Na2ZnGe2S6 is characterized by a bandgap of about 3.25 eV.

The conduction band of Tl2Au4S3 lies about 1.63 eV above its valence band.